Measured properties

Experiments find that MgO (polycrystal, at 5000 nm) has a refractive index of 1.63. Experiments find that BiAsO4 (at 589 nm, rooseveltite, monazite type, greatest principal value) has a refractive index of 2.18. Experiment gives Ca2FeAlSiO7 (P-421m, at 589 nm, iron gehlenite, along c) a refractive index of 1.723. Experiment gives KGaOCO3(H2O) (at 589 nm, middle principal value) a refractive index of 1.57. Experiments find that Sb2O3 (at 589 nm, 3-coordinated Sb) has a refractive index of 2.087. Experiments find that Rh (at 729 nm) has a refractive index of 2.42. Experiment gives MnSO4(H2O)5 (P-1, at 589 nm, least principal value) a refractive index of 1.495. Experiments find that ZrO2 (at 404.656 nm, cubic, yttria-stabilised cubic zirconia, 298 K) has a refractive index of 2.2199. Experiment gives KAlSi3O8 (at 589 nm, sanidine (monoclinic, disordered), least principal value) a refractive index of 1.521. Experiment gives BaSO4 (at 589 nm, barite, greatest principal value, 473 K) a refractive index of 1.6443. Experiments find that ZrSiO4 (I41/amd, zircon, average) has a refractive index of 1.95. Experiments find that Fe0.8Mg0.2Al2(PO4)2(OH)2 (P21/c, at 589 nm, scorzalite, greatest principal value) has a refractive index of 1.68. Experiment gives Al2SiO4F2 (at 589 nm, topaz, natural blue gem, greatest principal value) a refractive index of 1.622. Experiment gives BaCO3 (at 589.6 nm, witherite (γ), greatest principal value) a refractive index of 1.677. Experiment gives NaAlSi3O8 (at 589 nm, albite, middle principal value, 298 K) a refractive index of 1.529. Experiments find that CaF2 (polycrystal, cast, infrared) has a refractive index of 1.4. Experiments find that Fe7Si8O22(OH)2 (C2/m, at 589 nm, grunerite, greatest principal value) has a refractive index of 1.728. Experiment gives H2O (P63/mmc, at 405 nm, ice Ih, relative to vacuum, in the basal plane, 270.15 K) a refractive index of 1.3183. Experiment gives CsTb(SO4)2(H2O)4 (P21/c, at 665 nm, greatest principal value) a refractive index of 1.554. Experiment gives BaAl2Si6O16(H2O)5 (P21/m, at 589 nm, Ba analog of brewsterite, natural, Italy, slightly impure, greatest principal value) a refractive index of 1.528. Experiment gives BaO (at 589 nm, cubic) a refractive index of 1.98. Experiment gives Lu2SiO5 (Ce-doped scintillator) a refractive index of 1.82. Experiments find that LiNbO3 (at 633 nm, interpolated in wavelength from measured data, along c, 298 K) has a refractive index of 2.192. Experiments find that BeSO4(H2O)4 (at 589 nm, tetragonal, in the basal plane, 298 K) has a refractive index of 1.472. Experiment gives ZnO (P63mc, at 363.71 nm, wurtzite, near absorption edge, along c, 4.2 K) a refractive index of 3.525. Experiment gives Ba0.05Sr0.95TiO3 (film, average over 1450-1580 nm, 298 K) a refractive index of 1.985. Experiment gives Na3PO4(H2O)12 (P-3c1, at 589 nm, in the basal plane) a refractive index of 1.446. Experiment gives Na2Co(CNS)4(H2O)8 (at 589 nm, julienite, in the basal plane) a refractive index of 1.556. Experiment gives ZrSiO4 (at 589 nm, zircon, high to medium property gem zircon, greatest principal value) a refractive index of 1.984. Experiment gives SiC (β, extrapolated to infinite wavelength) a refractive index of 2.553. Experiments find that CsNO3 (at 589 nm, hexagonal, in the basal plane, 299 K) has a refractive index of 1.558. Experiment gives Ge (Fd-3m, diamond structure, infrared) a refractive index of 4.